Experimental results

As measured, Rh (pure, 83 K) is found to have a thermal conductivity of 213 W/(m K).
As measured, Al2O3 (ceramic, 99% alumina) is found to have a thermal conductivity of 40 W/(m K).
As measured, SiC (ceramic, sintered with Al2O3 additive, high-purity beta-SiC powder, 1673 K) is found to have a thermal conductivity of 32 W/(m K).
Cu (oxygen-free copper, commercial sheet, 293 K) was studied experimentally, and its thermal conductivity equals 391 W/(m K).
SiC (CVD material) was studied experimentally, and its thermal conductivity equals 325 W/(m K).
As measured, W (76 K) is found to have a thermal conductivity of 260 W/(m K).
As measured, MnSi1.73 (70 K) is found to have a thermal conductivity of 7.53 W/(m K).
Mo (293 K) was studied experimentally, and its thermal conductivity equals 141 W/(m K).